Experimental results

formula & method & resistivity [μΩ cm] \\
\hline
W (approximate, 273 K) & experiment & 5 \\
Tl (291 K) & experiment & 17.5 \\
UGaRu (P-62m, Fe2P type, 300 K) & experiment & 259 \\
Al (99.996% pure, 293.15 K) & experiment & 2.6548 \\
Al (conductor metal, 293 K) & experiment & 2.803 \\
TiC (ceramic, sample density 4.77 g/cm3, 19.3 wt% C, 294 K) & experiment & 47.4 \\
Zn (273 K) & experiment & 5.479 \\
Fe (conductivity, ingot iron, commercial purity, 298 K) & experiment & 9.71 \\